Task: give the experimental result for Ga0.757Fe2.224O4 (K1, 200 K).
Answer: magnetic anisotropy constant -0.00757 MJ/m³

Q: What magnetic anisotropy constant has been measured for Mn0.19Ni0.17Fe2.64O4 (295 K)?
A: -0.0059 MJ/m³.

Q: What magnetic anisotropy constant has been measured for Fe3O4 (magnetite, 290 K)?
A: -0.0136 MJ/m³.

Q: What magnetic anisotropy constant has been measured for DyMn2Ge2 (K1)?
A: 13 MJ/m³.

Q: What magnetic anisotropy constant has been measured for Ni (fcc, 298 K)?
A: -0.006 MJ/m³.

Task: give the experimental result for Co (P63/mmc, hcp, bulk, uniaxial Ku).
Answer: magnetic anisotropy constant 0.4 MJ/m³

Task: give the experimental result for MnAl (P4/mmm, film, L1_0, uniaxial Ku, 10-50 nm film on MgO seed, field-annealed).
Answer: magnetic anisotropy constant 0.65 MJ/m³

Task: give the experimental result for Li0.5Fe2.5O4 (inverse spinel, ordered, 298 K).
Answer: magnetic anisotropy constant -0.0083 MJ/m³

Q: What magnetic anisotropy constant has been measured for MnAl (P4/mmm, L1_0, K1)?
A: 1.7 MJ/m³.

Q: What magnetic anisotropy constant has been measured for Fe (Im-3m, powder, α, bcc, magnetocrystalline)?
A: 0.044 MJ/m³.

Q: What magnetic anisotropy constant has been measured for Co73Cr15Pt12 (film, Ku, single-crystal (10.0) film on MgO(110) with Cr or CrTi underlayer, 290 K)?
A: 0.37 MJ/m³.

Task: give the experimental result for Co0.01Mn0.99Fe2O4 (K1 with large higher-order terms K2, K3, 82 K).
Answer: magnetic anisotropy constant 0.0198 MJ/m³

Q: What magnetic anisotropy constant has been measured for Fe3Al (Fm-3m, D03, ordered, 80 K)?
A: -0.019 MJ/m³.

Task: give the experimental result for BaFe12O19 (uniaxial Ku).
Answer: magnetic anisotropy constant 0.33 MJ/m³

Q: What magnetic anisotropy constant has been measured for Eu3Fe5O12 (Ia-3d, garnet, K1, 293 K)?
A: -0.0038 MJ/m³.

Q: What magnetic anisotropy constant has been measured for Mn0.98Co0.038Fe1.97O4 (K1, 200 K)?
A: 0.01122 MJ/m³.

Task: give the experimental result for BaNi2Fe16O27 (W-type hexaferrite, 300 K).
Answer: magnetic anisotropy constant 0.21 MJ/m³

Task: give the experimental result for MnFe2O4.
Answer: magnetic anisotropy constant -0.0022 MJ/m³

Q: What magnetic anisotropy constant has been measured for Ni50.3Mn28.5Ga21.2 (14M martensite, constant K_a of orthorhombic martensite, along a)?
A: 0.169 MJ/m³.

Q: What magnetic anisotropy constant has been measured for Mn0.96Co0.04Fe2O4 (Fd-3m, spinel, K1, 290 K)?
A: -0.0007 MJ/m³.

Task: give the experimental result for Co1.1Fe1.9O4 (spinel, 298 K).
Answer: magnetic anisotropy constant 0.18 MJ/m³

Task: give the experimental result for Ni0.80Fe0.20 (Fm-3m, fcc, approximate).
Answer: magnetic anisotropy constant -0.001 MJ/m³

Q: What magnetic anisotropy constant has been measured for Fe0.40Ni0.15Pt0.45 (P4/mmm, film, L1_0, 298 K)?
A: 2.6 MJ/m³.

Q: What magnetic anisotropy constant has been measured for Co5Y (300 K)?
A: 5.7 MJ/m³.